By experiment, one obtains for Si (Fd-3m, diamond, 80 K) a Debye temperature of 539 K.
By experiment, one obtains for RbBr (Fm-3m, NaCl structure, low-temperature limit, elastic, 0 K) a Debye temperature of 136.3 K.
By experiment, one obtains for Zn (from measured elastic constants, elastic) a Debye temperature of 327 K.
Measurements on YCu2 (polycrystal, calorimetric) yield a Debye temperature of 236 K.
Measurements on CaF2 (limit T to 0 K, elastic) yield a Debye temperature of 514 K.
By experiment, one obtains for MnO (elastic, 400 K) a Debye temperature of 527 K.
By experiment, one obtains for MgB2 (from zero-field background analysis, calorimetric) a Debye temperature of 750 K.
Measurements on Sc (at 0 K) yield a Debye temperature of 345.3 K.
Measurements on ZnO (P63mc, wurtzite, Hill average of single-crystal elastic constants, elastic, 298 K) yield a Debye temperature of 419.1 K.
By experiment, one obtains for C (Fd-3m, diamond) a Debye temperature of 2065 K.
By experiment, one obtains for Cu (Bloch-Grüneisen characteristic temperature from resistivity fit, resistivity) a Debye temperature of 333 K.
By experiment, one obtains for Na8Si46 (clathrate type-I, calorimetric) a Debye temperature of 542 K.
Measurements on Ge (300 K) yield a Debye temperature of 406 K.
By experiment, one obtains for Tm (calorimetric, 298 K) a Debye temperature of 167 K.
Measurements on Cu (calorimetric, 15.59 K) yield a Debye temperature of 326.3 K.
Measurements on Pd (extrapolated to 0 K, about 99.99% pure, calorimetric) yield a Debye temperature of 274 K.
Measurements on Cu (fcc) yield a Debye temperature of 344 K.
Measurements on Sn (gray, low-temperature limit, calorimetric) yield a Debye temperature of 210 K.
Measurements on FeAl2O4 (Fd-3m, spinel, elastic, 298 K) yield a Debye temperature of 694.3 K.
By experiment, one obtains for V0.97Fe0.03O2 (from Cp at 50-100 K using Debye function tables, calorimetric, 50 to 100 K) a Debye temperature of 750 K.
Measurements on VO2 (semiconducting (low-temperature), calorimetric, 150 to 300 K) yield a Debye temperature of 750 K.
By experiment, one obtains for B (from heat capacity near T = half theta, calorimetric) a Debye temperature of 1220 K.
By experiment, one obtains for H2O (P63/mmc, ice Ih, approximate, from lowest-temperature T^3 heat capacity, calorimetric) a Debye temperature of 226 K.
By experiment, one obtains for Ba8Zn8Ge38 (fast cooled, diffraction) a Debye temperature of 280 K.